Values from experiment

Q: What static permittivity has been measured for BN (at 10 kHz, 283 K)?
A: 4.15.

Task: give the experimental result for Zr0.513Hf0.487TiO4 (ceramic, microwave frequency).
Answer: static permittivity 41

Q: What static permittivity has been measured for Ce0.1Hf0.9O2 (film, at 1 MHz, oxygen slightly deficient)?
A: 21.

Task: give the experimental result for Bi4Ti3O12 (approximate).
Answer: static permittivity 150

Task: give the experimental result for LiTaO3 (trigonal, unclamped, along c).
Answer: static permittivity 45

Task: give the experimental result for BaSO4 (barite, radio frequency, nine natural samples, along b).
Answer: static permittivity 12.31

Q: What static permittivity has been measured for CeO2 (bulk)?
A: 26.

Task: give the experimental result for Ba(Zn0.18Co0.12Nb0.6Ga0.05Ta0.05)O3 (ceramic, microwave frequency).
Answer: static permittivity 35

Task: give the experimental result for BeO (ceramic, at 10 GHz, 94% dense).
Answer: static permittivity 6.67

Q: What static permittivity has been measured for PbCd0.25Mn0.25Ta0.5O3 (ceramic, pyrochlore type, pseudocubic, at 200 kHz, 773 K)?
A: 200.

Q: What static permittivity has been measured for GaAs (F-43m, zincblende, 300 K)?
A: 12.

Q: What static permittivity has been measured for GaSb (ZnS structure, 4 K)?
A: 15.7.

Task: give the experimental result for SiO2 (α-quartz, constant stress, along c).
Answer: static permittivity 4.63

Q: What static permittivity has been measured for Al2O3 (ceramic, at 1 kHz, 99% alumina, 298 K)?
A: 9.7.

Q: What static permittivity has been measured for Se (crystalline, at 300 MHz, 298 K)?
A: 11.

Task: give the experimental result for Tl2Mn2(SO4)3 (P213, langbeinite, at 10 kHz).
Answer: static permittivity 14.7

Task: give the experimental result for AlN (hexagonal, at 7 GHz).
Answer: static permittivity 8.2

Q: What static permittivity has been measured for SiO2 (α-quartz, along c)?
A: 4.55.

Q: What static permittivity has been measured for Mg3B7O13Cl (at 500 kHz, along a, 298 K)?
A: 14.1.

Q: What static permittivity has been measured for KClO3 (at 2 MHz, 298 K)?
A: 5.1.

Task: give the experimental result for BaTiO3 (perpendicular to polar axis, along a, 300 K).
Answer: static permittivity 4100

Q: What static permittivity has been measured for SrEu0.5Nb0.5O3 (ceramic, microwave frequency)?
A: 35.

Q: What static permittivity has been measured for BaTiO3 (ceramic, poled, free (constant stress), along poling axis, along c, 298 K)?
A: 1700.

Task: give the experimental result for BaTiO3 (along the poling direction (3)).
Answer: static permittivity 1900